Laboratory data

| formula | unit cell, measured |
|---|---|
| LiFePO4 (olivine, axes as printed, matching Pmnb setting) | a = 6.008 Å, b = 10.334 Å, c = 4.694 Å |
| MnI2 (P-3m1, CdI2 type, 298 K) | a = 4.146 Å, c = 6.829 Å |
| Cr2Ge2Te6 (trigonal) | a = 6.83 Å, c = 20.569 Å |
| Mg1.78Fe0.22SiO4 (Fd-3m, ringwoodite (γ), hydrous, 0.79 wt% H2O) | a = 8.094 Å |
| Tl2Ba2CuO6 (Tl-2201, self-flux grown, nominal oxygen content) | c = 23.24 Å |
| Li1.33Ti1.67O4 (Fd-3m, spinel) | a = 8.36 Å |
| FeZn7 (δ1) | a = 12.86 Å, c = 57.6 Å |
| SrTl | a = 4.032 Å |